Laboratory data

composition	bulk modulus (measured) [GPa]
Mg57Cu34Nd9 (amorphous)	50.7
Fe (Im-3m, bcc, adiabatic, 293 K)	170
Pb (approximate typical value)	41
V (from single-crystal elastic constants, 75 K)	156.7
Ba	9.81
SiO2 (C2/c, coesite, isothermal, 298 K)	96
Nb (298 K)	163.78
SiO2 (quartz, 298 K)	36
SrCO3 (strontianite)	58
Cu (Fm-3m, fcc)	133
MgO (Fm-3m, rock salt, isothermal, from single-crystal elastic constants, 298 K)	160.35
Nb	170.3